Measured properties

As measured, Mo (bcc, low-temperature term of two-exponential fit, for Mo) is found to have a diffusion prefactor D0 of 0.0306 cm²/s.

As measured, Fe0.982V0.018 (for Fe, 973 to 1773 K) is found to have a diffusion prefactor D0 of 1.39 cm²/s.